Measurements on Rh (293 K) yield a thermal conductivity of 150 W/(m K).
Measurements on CaCO3 (R-3c, calcite, average over directions) yield a thermal conductivity of 3.6 W/(m K).
By experiment, one obtains for Ni (99.94% pure, 773 K) a thermal conductivity of 59 W/(m K).
Measurements on CaMg(CO3)2 (dolomite, 293 K) yield a thermal conductivity of 5.5 W/(m K).
Measurements on B (500 K) yield a thermal conductivity of 12 W/(m K).
Measurements on Cu (Fm-3m, fcc, 273 to 373 K) yield a thermal conductivity of 397 W/(m K).
Measurements on U0.8Pu0.2N (873 K) yield a thermal conductivity of 17 W/(m K).
By experiment, one obtains for C (graphite, natural graphite, 273 K) a thermal conductivity of 160 W/(m K).
By experiment, one obtains for BeO (ceramic, sample density 2.8 g/cm3, 1273 K) a thermal conductivity of 20 W/(m K).
Measurements on Fe2O3 (hematite, natural, 298 K) yield a thermal conductivity of 11 W/(m K).
By experiment, one obtains for Fe (300 K) a thermal conductivity of 80 W/(m K).
Measurements on Rh (Fm-3m, fcc) yield a thermal conductivity of 148 W/(m K).
Measurements on Lu (polycrystal, 173.2 K) yield a thermal conductivity of 18 W/(m K).
By experiment, one obtains for Ag (annealed, high purity, 373 K) a thermal conductivity of 426 W/(m K).
Measurements on HfO2 (298 K) yield a thermal conductivity of 1.1 W/(m K).
By experiment, one obtains for Cu1.97S (lattice part, approximate, melt-grown sample, 1000 K) a thermal conductivity of 0.6 W/(m K).
Measurements on Al (unalloyed structural-grade metal, rounded value) yield a thermal conductivity of 200 W/(m K).
By experiment, one obtains for P (film, black phosphorus, multilayer, about 10 nm thick, approximate, along armchair, 298 K) a thermal conductivity of 10 W/(m K).
By experiment, one obtains for ThO2 (673 K) a thermal conductivity of 5.9 W/(m K).
By experiment, one obtains for ZnO (ceramic, corrected to zero porosity, 673 K) a thermal conductivity of 11 W/(m K).
Measurements on Cu (approximate value) yield a thermal conductivity of 400 W/(m K).
By experiment, one obtains for TiO2 (tetragonal, along c, 300 K) a thermal conductivity of 10 W/(m K).
Measurements on YPO4 (373 K) yield a thermal conductivity of 7 W/(m K).
Measurements on CaCO3 (R-3c, calcite) yield a thermal conductivity of 3.6 W/(m K).
By experiment, one obtains for Bi2Te3 (204 K) a thermal conductivity of 2.8 W/(m K).
By experiment, one obtains for Cu (83 K) a thermal conductivity of 578 W/(m K).
Measurements on Al2O3 (R-3c, sapphire, along c, 298 K) yield a thermal conductivity of 37 W/(m K).
By experiment, one obtains for UO2 (nonporous, 673 K) a thermal conductivity of 5.8 W/(m K).
Measurements on LaCrO3 (300 K) yield a thermal conductivity of 4.3 W/(m K).
Measurements on ZrSiO4 (I41/amd, zircon, 373 K) yield a thermal conductivity of 6.7 W/(m K).
By experiment, one obtains for Cu (99.95% purity) a thermal conductivity of 398 W/(m K).
Measurements on CaO (ceramic, sintered, 0% porosity, 400 K) yield a thermal conductivity of 15 W/(m K).